Experimental results

- InSb (from infrared data, 4 K): static permittivity (measured) 18